Values from experiment

compound & method & elastic constant C12 [GPa] \\
\hline
AgBr (293 K) & experiment & 33.8 \\